{"formula": "InAs (n-type, 77 K)", "source": "experimental", "band gap [eV]": 0.41}
{"formula": "SiC (P63mc, 6H, indirect, Varshni fit extrapolated to 0 K, 0 K)", "source": "experimental", "band gap [eV]": 3.02}